[measured] Na3In(PO4)2 (high-temperature, monoclinic): unit cell = a = 8.633 Å, b = 5.455 Å, c = 7.048 Å
[measured] LiTaO3 (powder, doped with 0.08 mol% Fe2O3, melt Li/Ta 0.951): unit cell = a = 5.16 Å, c = 13.792 Å
[measured] InSnCo3S2 (rhombohedral): unit cell = c = 13.483 Å
[measured] Fe3O4 (Fd-3m, polycrystal, magnetite, synthetic, Bridgman-grown): unit cell = a = 8.395 Å
[measured] ErI3 (hexagonal): unit cell = a = 7.451 Å, c = 20.78 Å
[measured] Ca3TiCo(GeO4)3 (Ia-3d, garnet): unit cell = a = 12.356 Å
[measured] CuB2O4 (I-42d, tetragonal): unit cell = a = 11.528 Å, c = 5.607 Å
[measured] ThAs2O7 (β, orthorhombic): unit cell = a = 11.95 Å, b = 13.24 Å, c = 7.38 Å
[measured] CsTbP2O7: unit cell = a = 7.906 Å, b = 11.047 Å, c = 8.814 Å
[measured] Li3PO4 (lithiophosphate): unit cell = a = 6.115 Å, c = 4.845 Å
[measured] ThP (Fm-3m, rock-salt): unit cell = a = 5.82 Å
[measured] BaPtSi3 (I4mm, BaNiSn3 type): unit cell = a = 4.409 Å, c = 10.013 Å
[measured] Ni0.98Zn0.02O (film, [111]-oriented 80 nm film on sapphire): unit cell = a = 4.15 Å
[measured] LiBiF4 (I41/a, scheelite): unit cell = a = 5.264 Å, c = 11.26 Å
[measured] NiSO3(H2O)6 (R3, hexagonal): unit cell = a = 8.791 Å
[measured] KCaCl3 (chlorocalcite): unit cell = a = 7.551 Å, b = 10.442 Å, c = 7.251 Å